Experimental results

[lab-measured] Tm3Al5O12 (Ia-3d, garnet): unit cell = a = 11.957 Å
[lab-measured] Na2Co5Mo4Cl4O16: unit cell = a = 10.706 Å, b = 8.852 Å, c = 10.663 Å
[lab-measured] CsGaSnS4 (α, orthorhombic): unit cell = a = 17.571 Å
[lab-measured] PbBi2S4 (galenobismutite, orthorhombic): unit cell = b = 14.59 Å
[lab-measured] NaNd9(SiO4)6O2 (P63/m, powder, apatite): unit cell = a = 9.535 Å, c = 7.027 Å
[lab-measured] Cs2MnF6 (Fm-3m, K2PtCl6 type): unit cell = a = 8.92 Å
[lab-measured] K14Al14Si14O56(H2O)28 (zeolite H (K-I), hexagonal): unit cell = a = 13.47 Å, c = 13.25 Å
[lab-measured] Al8.9Cu2.1Gd3 (Al11La3 type): unit cell = a = 4.24 Å, b = 12.553 Å, c = 9.939 Å
[lab-measured] InAs0.8Sb0.2 (melt-grown and zone refined): unit cell = a = 6.13 Å
[lab-measured] GaN (P63mc, wurtzite): unit cell = a = 3.199 Å
[lab-measured] Pt2Si (α, ZrH2 type, at 34 at.% Si): unit cell = a = 3.933 Å, c = 5.91 Å
[lab-measured] NaPr(MoO4)2 (I41/a, scheelite): unit cell = a = 5.31 Å
[lab-measured] KGa3(SO4)2(OH)6 (R-3m, powder, jarosite type, along c): unit cell = c = 17.125 Å
[lab-measured] Ti3P (Ti3P type): unit cell = a = 9.959 Å, c = 4.987 Å
[lab-measured] Na4MgCa3Al4(AsO3OH)12(H2O)9 (currierite, hexagonal): unit cell = a = 12.206 Å, c = 9.205 Å
[lab-measured] NdRh4P8Ge4 (Im-3, filled skutterudite): unit cell = a = 8.184 Å
[lab-measured] BaCsP3O9(H2O)1: unit cell = a = 11.764 Å, b = 12.292 Å, c = 7.681 Å
[lab-measured] Pb2YSr2Cu3O8 (P4/mmm, 2123 structure, tetragonal): unit cell = a = 3.8 Å, c = 15.8 Å
[lab-measured] SiO2 (coesite, 298 K): unit cell = a = 7.17 Å, b = 7.17 Å
[lab-measured] Ni2Pr (Fd-3m, C15 Cu2Mg type): unit cell = a = 7.285 Å
[lab-measured] GaAs (diamond-like): unit cell = a = 5.653 Å
[lab-measured] UNi2Ge2 (I4/mmm, ThCr2Si2 type): unit cell = a = 4.095 Å, c = 9.478 Å
[lab-measured] LaCl3: unit cell = a = 7.483 Å, c = 4.375 Å
[lab-measured] Sr3In2Ge3O12 (Ia-3d, garnet): unit cell = a = 12.87 Å